Reported measurements

LiFeO2 (LiFeO2 structure) was studied experimentally, and its unit cell equals a = 4.141 Å.
As measured, Fe0.767Ge0.233 (P63/mmc, Mg3Cd type (DO19)) is found to have a unit cell of a = 5.182 Å, c = 4.228 Å.
As measured, RbPr(SO4)2(H2O)4 (powder) is found to have a unit cell of a = 6.649 Å, b = 18.99 Å, c = 8.756 Å.
Fe3S4 (Fd-3m) was studied experimentally, and its unit cell equals a = 9.876 Å.
As measured, ErO0.85F1.3 (P4/nmm, tetragonal PbFCl type) is found to have a unit cell of a = 3.893 Å, c = 5.4 Å.
Y0.35Ca0.65MnO3 (powder, orthorhombic perovskite) was studied experimentally, and its unit cell equals a = 5.401 Å, b = 7.458 Å, c = 5.3 Å.
As measured, Li3NiCoMnO6 (R-3m, powder, α-NaFeO2 type) is found to have a unit cell of a = 2.866 Å, c = 14.24 Å.
As measured, La0.95Mn0.95O3 (film, cubic perovskite, epitaxial film on SrTiO3(100), approximate composition) is found to have a unit cell of a = 3.88 Å.
As measured, CuCeS2 (monoclinic, unique axis c) is found to have a unit cell of a = 6.47 Å, b = 6.88 Å, c = 7.25 Å.
As measured, K5NdLi2F10 (orthorhombic) is found to have a unit cell of a = 20.65 Å, b = 7.779 Å, c = 6.902 Å.
Ca(NH3)6Br2 (J1_1 type) was studied experimentally, and its unit cell equals a = 10.73 Å.
As measured, Cu(NH3)4(MnO4)2 is found to have a unit cell of a = 5.413 Å, b = 9.093 Å, c = 10.749 Å.
As measured, AgPb18SbTe20 (polycrystal, cubic) is found to have a unit cell of a = 6.46 Å.
As measured, SnP (I4mm, powder, GeP type, tetragonal, high-pressure phase quenched to ambient) is found to have a unit cell of a = 3.831 Å, c = 5.963 Å.
BaAl2Si2O8 (celsian) was studied experimentally, and its unit cell equals a = 8.64 Å, b = 13.05 Å, c = 14.4 Å.
Cu2MnGeTe4 (cubic) was studied experimentally, and its unit cell equals a = 6.15 Å.
Mg3Pr (Fm-3m, DO_3) was studied experimentally, and its unit cell equals a = 7.37 Å.
Li0.5Al2.5O4 (spinel) was studied experimentally, and its unit cell equals a = 7.901 Å.
As measured, Eu2(SO4)3(H2O)8 (monoclinic) is found to have a unit cell of a = 13.566 Å, b = 6.781 Å, c = 18.334 Å.
FeOOH (feroxyhyte (δ′)) was studied experimentally, and its unit cell equals a = 2.93 Å, c = 4.6 Å.
As measured, NpNi2 (Fd-3m, cubic Laves phase (MgCu2 type)) is found to have a unit cell of a = 7.098 Å.
As measured, Sr2Be3O5 (orthorhombic) is found to have a unit cell of a = 7.13 Å, b = 9.01 Å, c = 18.5 Å.
Ho6Al3.33Se14 (hexagonal Ce6Al3.33S14 type) was studied experimentally, and its unit cell equals a = 9.9 Å, c = 6.18 Å.
As measured, Mg3Gd (P63/mmc, β'' (D019), precipitate in Mg alloy matrix) is found to have a unit cell of a = 6.4 Å, c = 5.2 Å.